Researchers measured WO3 (probably γ (monoclinic), tungsten lamp light, along a, 296 K) and found that its refractive index is 2.7.
When C (Fd-3m, polycrystal, at 10600 nm, diamond, CVD diamond) is measured, the refractive index is 2.4.
When SiO2 (at 589 nm, low cristobalite, in the basal plane) is measured, the refractive index is 1.5.
Researchers measured ThO2 and found that its refractive index is 2.2.
When YAlO3 (at 1078.5 nm, orthorhombic perovskite, along b) is measured, the refractive index is 1.9.
Researchers measured Pt (at 579 nm) and found that its refractive index is 2.
Researchers measured Cu (at 589 nm, bulk metal surface in vacuum) and found that its refractive index is 0.64.
Researchers measured NiSO4(H2O)6 (at 589 nm, α, along c) and found that its refractive index is 1.5.
When Sr3Si2O7(H2O)3 (at 589 nm, least principal value) is measured, the refractive index is 1.6.
When Sb2S2O (C2/m, at 589 nm, kermesite, middle principal value) is measured, the refractive index is 2.7.
Researchers measured CaMgSi2O6 (C2/c, at 589 nm, diopside, natural crystal from Ala, not iron-free, greatest principal value) and found that its refractive index is 1.7.
When Al(NO3)3(H2O)9 (at 589 nm, single value) is measured, the refractive index is 1.5.